| Compound | Bandgap (eV) |
|---|---|
| Ti3Al | 0 |
| TiH2 | 0 |